CaF2 (mean value fitted over the temperature range, calorimetric, 17 to 328 K) | experimental | Debye temperature 474 K
Si3N4 (amorphous) | experimental | Debye temperature 985 K
C (Fd-3m, diamond, CVD diamond) | experimental | Debye temperature 1850 K
Ce (from data near half the Debye temperature, calorimetric) | experimental | Debye temperature 110 K
Au (from elastic constants, T to 0 K, elastic) | experimental | Debye temperature 162 K
K (fit where heat capacity is half the Dulong-Petit value, calorimetric) | experimental | Debye temperature 100 K
Ce (β (double hcp), elastic, 0 K) | experimental | Debye temperature 139 K
Hg (solid, chosen to fit specific heat at 100-300 K, calorimetric, 100 to 300 K) | experimental | Debye temperature 95 K